Experimental results

Task: give the experimental result for Ti (α, 288 K).
Answer: heat capacity 25 J/(mol K)

Task: give the experimental result for Cu.
Answer: heat capacity 25 J/(mol K)

Task: give the experimental result for Pd (300 K).
Answer: heat capacity 26 J/(mol K)

Q: What heat capacity has been measured for Mg (P63/mmc, cph, mean over 0-100 C, 273 to 373 K)?
A: 25 J/(mol K).

Task: give the experimental result for Mg (hexagonal, 293 K).
Answer: heat capacity 25 J/(mol K)

Task: give the experimental result for Cr (298 K).
Answer: heat capacity 23 J/(mol K)

Q: What heat capacity has been measured for Mn3O4 (hausmannite, 298 K)?
A: 142 J/(mol K).

Q: What heat capacity has been measured for C (Fd-3m, diamond, normal conditions)?
A: 6 J/(mol K).

Q: What heat capacity has been measured for LiCl(H2O) (298 K)?
A: 98 J/(mol K).

Q: What heat capacity has been measured for Na?
A: 28 J/(mol K).

Task: give the experimental result for W (at STP).
Answer: heat capacity 25 J/(mol K)

Q: What heat capacity has been measured for Na3VO4 (298 K)?
A: 165 J/(mol K).